Reported measurements

Fe3Al2Si3O12 (garnet) by measurement -> volume thermal expansion coefficient 24.4 10⁻⁶/K
Al0.5Ga0.5PO4 (F-43m, high cristobalite, cubic, above transition at 340 C) by measurement -> volume thermal expansion coefficient 16.6 10⁻⁶/K
CoF2 (P42/mnm, rutile, 803 K) by measurement -> volume thermal expansion coefficient 44 10⁻⁶/K
FeAl2O4 (spinel) by measurement -> volume thermal expansion coefficient 25.4 10⁻⁶/K
MgAl2O4 (500 K) by measurement -> volume thermal expansion coefficient 23.8 10⁻⁶/K
RhAs2 (monoclinic, 300 K) by measurement -> volume thermal expansion coefficient 24 10⁻⁶/K
CsF (fcc, 283 K) by measurement -> volume thermal expansion coefficient 102 10⁻⁶/K
Cd (523 K) by measurement -> volume thermal expansion coefficient 110 10⁻⁶/K
CaGeO3 (perovskite, 520 to 673 K) by measurement -> volume thermal expansion coefficient 35 10⁻⁶/K
H2O (ice, solid (ice), 273 K) by measurement -> volume thermal expansion coefficient 167 10⁻⁶/K
ZrW2O8 (Pa-3, cubic, disordered, 450 to 1050 K) by measurement -> volume thermal expansion coefficient -13 10⁻⁶/K
Fe2SiO4 (fayalite, 1073 K) by measurement -> volume thermal expansion coefficient 31 10⁻⁶/K